Values from experiment

formula, source, density [g/cm³]
Mg3N2 (specific gravity), measured, 2.71
Mo (printed as specific gravity), measured, 10.2
"PuB (cubic, theoretical density)", measured, 13.94
"Ca3(PO4)2 (P21/c, α)", measured, 2.86
"Mg3Si4O10(OH)2 (powder, talc, specific gravity, filler grade, 298 K)", measured, 2.71
Cs2TiCl6 (298 K), measured, 3.28
"BaCo2Fe16O27 (P63/mmc, W-type)", measured, 5.33
MgSO4(H2O) (monoclinic), measured, 2.517